Experimental results

Measurements on V2O5 (film, pulsed-laser deposited at 500 °C substrate temperature, UV-vis-NIR spectroscopy) yield an optical gap of 2.12 eV.

Measurements on Sr0.6Ba0.4Nb2O6 (amorphous, film, Tauc-Lorentz fit, film on MgO, spectroscopic ellipsometry) yield an optical gap of 3.81 eV.

By experiment, one obtains for MoSe2 (monolayer, A-exciton energy) an optical gap of 1.55 eV.

By experiment, one obtains for CeSF (tetragonal, PbFCl type, diffuse reflectance) an optical gap of 2.3 eV.

By experiment, one obtains for CdTe (film, 5% Cu-doped, air-annealed at 300 °C, optical transmission) an optical gap of 1.58 eV.

Measurements on ZnO (film, wurtzite, spin-coated on sapphire, Tauc plot) yield an optical gap of 3.26 eV.

Measurements on LiNbO3 (film, direct, Tauc extrapolation, optical absorption) yield an optical gap of 4.2 eV.

Measurements on ZnO (film, Al-doped, 1:21 ALD supercycle, thermal ALD, degenerate, Burstein-Moss shifted, Tauc plot) yield an optical gap of 3.4 eV.

By experiment, one obtains for AgGaGe2Se6 (100 K) an optical gap of 2.32 eV.

By experiment, one obtains for In2Se3 (film, γ, defect wurtzite, co-evaporated InxSey buffer layer, phase identified by XRD, optical studies) an optical gap of 2.1 eV.

By experiment, one obtains for TiO2 (anatase, indirect transitions) an optical gap of 3.2 eV.

By experiment, one obtains for Ge15Se85 (amorphous, film, evaporated, annealed at 100 C, Tauc plot) an optical gap of 2.03 eV.

Measurements on ZnO (film, sol-gel film) yield an optical gap of 3.24 eV.

By experiment, one obtains for TiO2 (I41/amd, film, anatase, sputtered, annealed at 700-800 C, optical absorption edge) an optical gap of 3.65 eV.

Measurements on ZrO2 (powder, monoclinic, crystallite size 32.9 nm, tetragonal/monoclinic ratio 0.04, diffuse reflectance) yield an optical gap of 5.03 eV.

Measurements on CaTiO3 (powder, platinized powder, optical absorption edge) yield an optical gap of 3.5 eV.

Measurements on ZnS (amorphous, film, direct, as-deposited by chemical bath, optical absorption) yield an optical gap of 4.01 eV.

Measurements on Bi12SiO20 (sillenite, edge from peak of first derivative of absorption coefficient, optical absorption, 298 K) yield an optical gap of 3.12 eV.

By experiment, one obtains for Fe2O3 (film, α, film by chemical vapor deposition) an optical gap of 1.8 eV.

Measurements on TiS2 (P-3m1, C6 (CdI2 type), near-stoichiometric, slightly Ti-rich, 298 K) yield an optical gap of 0.7 eV.

By experiment, one obtains for ZrO2 (film, direct-type Tauc plot, ellipsometry) an optical gap of 5.21 eV.

By experiment, one obtains for Se0.5Te0.5 (approximate, nominal composition, optical absorption) an optical gap of 0.75 eV.

Measurements on LiTaO3 yield an optical gap of 4.9 eV.

Measurements on FeSi2 (Cmce, β, orthorhombic) yield an optical gap of 0.87 eV.

By experiment, one obtains for TiO2 (film, undoped, ALD-grown) an optical gap of 3.2 eV.

Measurements on CuGaSe2 (film, grown by three-stage process) yield an optical gap of 1.6 eV.

By experiment, one obtains for AgGaGe2Se6 (at fixed absorption level 300 cm-1, optical transmission, 300 K) an optical gap of 2.16 eV.

By experiment, one obtains for RhP2 (powder, approximate, diffuse reflectance, 298 K) an optical gap of 1.0 eV.

By experiment, one obtains for Cs2Au2Br6 (distorted perovskite, optical reflectivity) an optical gap of 1.6 eV.

By experiment, one obtains for BiSI (light polarised E parallel to c) an optical gap of 1.56 eV.

Measurements on SnO2 (P42/mnm, film, rutile, undoped, sputtered, annealed at 500 °C in air, Tauc plot) yield an optical gap of 4.16 eV.

By experiment, one obtains for Cs2AgF4 (charge-transfer absorption, optical absorption) an optical gap of 2.2 eV.